- Ca3P2 (298 K): standard entropy (measured) 123.9 J/(mol K)
- Ag2S (orthorhombic, 298 K): standard entropy (measured) 143.9 J/(mol K)